{"formula": "Ge38Sb8I8 (298 K)", "source": "experimental", "band gap [eV]": 1.16}
{"formula": "Ca2Sn (from conductivity slope or optical absorption edge, not stated which, 298 K)", "source": "experimental", "band gap [eV]": 0.9}
{"formula": "AgInTe2", "source": "experimental", "band gap [eV]": 1.0}
{"formula": "CuNbO3 (approximate)", "source": "experimental", "band gap [eV]": 2.0}
{"formula": "Ga2O3", "source": "experimental", "band gap [eV]": 4.5}
{"formula": "Cu2.93Ba6Sn4.4S16 (cubic)", "source": "experimental", "band gap [eV]": 2.3}
{"formula": "Si (amorphous, hydrogenated, a-Si:H)", "source": "experimental", "band gap [eV]": 1.7}
{"formula": "GaN (hexagonal, direct)", "source": "experimental", "band gap [eV]": 3.45}